Measured properties

As measured, Na2Fe(CN)5NO(H2O)2 (light-induced metastable state MS1, for Fe) is found to have a quadrupole splitting of 2.75 mm/s. As measured, Cs2(AuBr2)(AuI4) (powder, Au(I) site, for Au, 16 K) is found to have a quadrupole splitting of 4.6 mm/s. As measured, ErCrO3 (57Fe probe in the chromite, for Fe, 296 K) is found to have a quadrupole splitting of 0.18 mm/s.